Experimental results

- NaBrO3 (unclamped, at 1 kHz, 298 K): static permittivity (experimental) 5.7
- Ge (at 9.37 GHz, 9.0 ohm cm): static permittivity (experimental) 17
- Al2O3 (amorphous, film, plasma-anodized film): static permittivity (experimental) 7.6
- Sr0.6Ba0.4Nb2O6 (unclamped, along c): static permittivity (experimental) 1000